compound	unit cell (experimental)
TiAl3 (I4/mmm, D0_22, larger face-centred tetragonal cell)	a = 5.435 Å
La1.4Ca1.6Mn2O7 (film, Ruddlesden-Popper n=2, epitaxial on MgO)	a = 3.864 Å, c = 19.2 Å
MoN0.43 (γ, face-centered cubic, quenched from above 700 C)	a = 4.157 Å
Al3Ni (orthorhombic)	a = 6.611 Å, b = 7.366 Å, c = 4.811 Å